compound, source, resistivity [μΩ cm]
Mo (973.2 K), lab-measured, 23.3
"Ag (electrical conductivity, rounded value)", lab-measured, 1.7
Pb, lab-measured, 19
"Au (conductivity, 99.9% pure, 273 K)", lab-measured, 2.2
"Fe0.311Ni0.689 (30 wt% Fe, 100 K)", lab-measured, 5.97
"Cu (hard drawn, average value)", lab-measured, 1.78
NbSi2, lab-measured, 50
Co2B (290 K), lab-measured, 65
Cu0.994Pd0.006 (300 K), lab-measured, 2.27
"Cu (printed as electrical conductivity, 300 K)", lab-measured, 1.67
"Cd (P63/mmc, hcp, in the basal plane, 298 K)", lab-measured, 6.54
Au0.028Ag0.972 (300 K), lab-measured, 2.68